Reported measurements

## ZnO
Lab-measured results
elastic constant C44: 42.3 GPa

## V2O3 (high-temperature metallic phase, 273 K)
Lab-measured results
elastic constant C44: 80 GPa

## Al2SiO4F2 (topaz)
Lab-measured results
elastic constant C44: 107.9 GPa

## LiCl (Fm-3m, rock salt)
Lab-measured results
elastic constant C44: 24.9 GPa

## Ho (P63/mmc, hcp)
Lab-measured results
elastic constant C44: 25.9 GPa

## InSb (600 K)
Lab-measured results
elastic constant C44: 29.58 GPa

## Mg2GeO4 (spinel, 298 K)
Lab-measured results
elastic constant C44: 126 GPa

## Ru (hcp)
Lab-measured results
elastic constant C44: 180.6 GPa

## MgAl5.2O8.8 (Fd-3m, spinel, 298 K)
Lab-measured results
elastic constant C44: 157.6 GPa

## (ZrO2)0.8(Y2O3)0.2 (cubic)
Lab-measured results
elastic constant C44: 68 GPa

## Ti0.706V0.294 (β (bcc))
Lab-measured results
elastic constant C44: 39.66 GPa

## Ni (adiabatic, 293 K)
Lab-measured results
elastic constant C44: 124.7 GPa

## Sn (white, 408 K)
Lab-measured results
elastic constant C44: 18.87 GPa

## NH4H2AsO4 (I-42d, 293 K)
Lab-measured results
elastic constant C44: 6.69 GPa

## Si3N4 (β)
Lab-measured results
elastic constant C44: 124 GPa

## ZnO (P63mc, wurtzite)
Lab-measured results
elastic constant C44: 42.5 GPa

## GaP (cubic, 300 K)
Lab-measured results
elastic constant C44: 70.47 GPa

## ZnSe
Lab-measured results
elastic constant C44: 40 GPa

## Al (cubic, adiabatic, 298 K)
Lab-measured results
elastic constant C44: 28 GPa

## ZrC (Fm-3m, rock salt)
Lab-measured results
elastic constant C44: 159 GPa

## SrF2 (Fm-3m, fluorite, 77 K)
Lab-measured results
elastic constant C44: 32.91 GPa

## Co2SiO4 (olivine, 298 K)
Lab-measured results
elastic constant C44: 46.7 GPa

## Ag0.9164In0.0836
Lab-measured results
elastic constant C44: 45.05 GPa

## UO2.23 (cubic, 298 K)
Lab-measured results
elastic constant C44: 41 GPa